Values from experiment

## Na2Ti2Si2O9 (lorenzenite)
Experimental results
unit cell: a = 8.66 Å, b = 14.42 Å

## Co0.422Ga0.578 (Pm-3m, CsCl type)
Experimental results
unit cell: a = 2.852 Å

## VSi2 (P6222, hexagonal, CrSi2 type)
Experimental results
unit cell: a = 4.562 Å, c = 6.359 Å

## NaPaO3 (GdFeO3 type)
Experimental results
unit cell: a = 5.82 Å, b = 5.97 Å, c = 8.36 Å

## Cu5Zn8 (γ, cI52)
Experimental results
unit cell: a = 8.86 Å

## Sr2FeO3.11F0.89 (I4/mmm, K2NiF4 type)
Experimental results
unit cell: a = 3.857 Å, c = 13.1 Å

## PtS2 (hP3)
Experimental results
unit cell: a = 3.55 Å

## Nb3Bi (cubic)
Experimental results
unit cell: a = 5.32 Å

## AgGaGe9Se20 (orthorhombic)
Experimental results
unit cell: a = 12.367 Å, b = 23.652 Å, c = 7.124 Å

## NpOS (P4/nmm, PbFCl type)
Experimental results
unit cell: a = 3.82 Å, c = 6.64 Å

## CdLi3 (fcc)
Experimental results
unit cell: a = 4.25 Å

## Ce4GaSbS9 (orthorhombic)
Experimental results
unit cell: a = 13.883 Å, b = 14.3 Å, c = 14.41 Å

## K3VO4 (P213, powder, γ)
Experimental results
unit cell: a = 8.304 Å

## FeAl2GeO5(OH)2 (carboirite)
Experimental results
unit cell: a = 9.513 Å, b = 5.569 Å, c = 9.296 Å

## CaMnSi2O6 (johannsenite, 298 K)
Experimental results
unit cell: a = 9.98 Å, b = 9.16 Å, c = 5.29 Å

## Na2Mg4Al30O50 (β‴-Al2O3)
Experimental results
unit cell: a = 5.62 Å, c = 31.8 Å

## CaAl2Si2O8 (anorthite, low-temperature, primitive triclinic)
Experimental results
unit cell: a = 8.18 Å, b = 12.88 Å, c = 14.17 Å

## Mn3O4 (tetragonally distorted spinel, pseudocubic spinel cell, c/a 1.1619, quenched from 1000 C)
Experimental results
unit cell: a = 8.145 Å

## NH4ZnF3 (Pm-3m, cubic perovskite)
Experimental results
unit cell: a = 4.116 Å

## TiCo2 (P63/mmc, MgNi2 type (C36), Co-rich side)
Experimental results
unit cell: a = 4.724 Å, c = 15.4 Å

## La0.9Eu0.05Tb0.05BO3 (powder, aragonite)
Experimental results
unit cell: a = 5.834 Å, b = 8.181 Å, c = 5.082 Å

## Cu2Sb (P4/nmm, γ (C38))
Experimental results
unit cell: a = 3.97 Å, c = 6.07 Å

## BaYb2CuO5 (powder, Pnma setting)
Experimental results
unit cell: a = 12.059 Å, b = 5.612 Å, c = 7.053 Å

## Al13Fe4 (θ, monoclinic)
Experimental results
unit cell: a = 15.49 Å, b = 8.08 Å, c = 12.48 Å